Experimental results

Task: give the experimental result for GaN (film, 4e+16 carriers per cm³, n-type, on bulk GaN substrate, dislocation density 2e6 cm-2).
Answer: electron mobility 1265 cm²/(V s)

Q: What electron mobility has been measured for Hg5In2Te8 (zincblende with superlattice, 298 K)?
A: 2000 cm²/(V s).

Task: give the experimental result for Si (Fd-3m, 1e+17 carriers per cm³, diamond, n-type, 300 K).
Answer: electron mobility 800 cm²/(V s)

Q: What electron mobility has been measured for Mg2Sn (polycrystal, heavily Sb-doped n-type, Hall, 298 K)?
A: 86 cm²/(V s).

Q: What electron mobility has been measured for ZnO (film, 1.1e+18 carriers per cm³, n-type, annealed at 900 C, c-axis-oriented film, in the basal plane, Hall, 300 K)?
A: 67.5 cm²/(V s).

Q: What electron mobility has been measured for InAs (zincblende, drift, 300 K)?
A: 33000 cm²/(V s).

Task: give the experimental result for Fe3O4 (film, 9.6e+21 carriers per cm³, effective, 40 nm patterned epitaxial film, slope at 30 T, Hall, 242 K).
Answer: electron mobility 0.057 cm²/(V s)

Task: give the experimental result for In0.83Ga0.17As0.38P0.62 (film, 1.9e+17 carriers per cm³, undoped n-type LPE layer, nominal composition, Hall, 300 K).
Answer: electron mobility 1970 cm²/(V s)

Task: give the experimental result for InSb (approximate value, 298 K).
Answer: electron mobility 100000 cm²/(V s)

Q: What electron mobility has been measured for ZnO (film, 2.2e+17 carriers per cm³, n-type, c-axis-oriented epitaxial film on sapphire, in the basal plane, Hall, 300 K)?
A: 10.2 cm²/(V s).

Task: give the experimental result for Bi2(Te0.93Se0.07)3 (5.9e+19 carriers per cm³, n-type, zone-melted then hot-deformed twice, high dislocation density, 300 K).
Answer: electron mobility 133 cm²/(V s)

Q: What electron mobility has been measured for C (Fd-3m, diamond)?
A: 1900 cm²/(V s).

Task: give the experimental result for In0.53Ga0.47As (film, 2.6e+16 carriers per cm³, not intentionally doped, n-type, LPE on semi-insulating InP, Hall, 300 K).
Answer: electron mobility 8900 cm²/(V s)

Q: What electron mobility has been measured for Si (diamond structure, 298 K)?
A: 1600 cm²/(V s).

Q: What electron mobility has been measured for GaAs (high-purity n-type, donors 4.3e13 cm-3, 77 K)?
A: 180000 cm²/(V s).

Q: What electron mobility has been measured for C (monolayer, graphene, 298 K)?
A: 250000 cm²/(V s).